Laboratory data

| compound | Poisson's ratio, experimental |
|---|---|
| Ta (Im-3m, bcc) | 0.36 |
| InAs (stress along [010], transverse strain along [001], along [010], 300 K) | 0.352 |
| LiF (polycrystal, cubic, isotropic average from single-crystal data, 293 K) | 0.21 |
| Al (polycrystal, Hill average of single-crystal elastic constants, 298 K) | 0.346 |
| MgO (ceramic, dense, grain size 1-3 um, 298 K) | 0.24 |
| BaFe12O19 (ceramic, sintered magnet, 296 K) | 0.28 |
| Al2O3 (α) | 0.25 |
| SrO (polycrystal, cubic, isotropic average from single-crystal data, 293 K) | 0.21 |
| Al2O3 (ceramic, Lucalox, 99.8% Al2O3, <0.2% voids) | 0.2363 |
| Os (hcp) | 0.25 |
| Dy2O3 (Ia-3, polycrystal, Mn2O3 type, 298 K) | 0.313 |
| AlN (crystalline form, bulk value) | 0.25 |
| Mo (298 K) | 0.293 |
| CoCrNi (polycrystal) | 0.3 |
| Ni (treated as isotropic solid) | 0.276 |
| Ga | 0.235 |